Ag2BaSiS4's band gap is about 2.2 eV.

Ag2BaGeS4 is a semiconductor with a band gap of 2.12 eV.